Laboratory data

composition & method & heat capacity [J/(mol K)] \\
\hline
KCl (Fm-3m, B1, 298 K) & experiment & 51.49 \\
TiO (α, 298 K) & experiment & 39.96 \\
CaSO4(H2O)0.5 (298 K) & experiment & 119.7 \\
CoAsS (283 to 373 K) & experiment & 68.7 \\
Ca (Fm-3m, fcc, 298 K) & experiment & 25.72 \\
CoF2 (P42/mnm, rutile, 298 K) & experiment & 68.78 \\
Cu (300 K) & experiment & 24.8 \\
Cu0.55Ni0.45 (nominal 55Cu-45Ni alloy, 300 K) & experiment & 25.1 \\
ZrO2 (unstabilized, 298 K) & experiment & 55.5 \\
SrCO3 (strontianite, 298 K) & experiment & 81.4 \\
Hf (hexagonal) & experiment & 26.1 \\
Bi (305.9 K) & experiment & 25.97 \\
K (at STP) & experiment & 29.4 \\
Pt (298 K) & experiment & 25.85 \\
Ni (at about 50 C, 323 K) & experiment & 27 \\
HgS (298 K) & experiment & 50.2 \\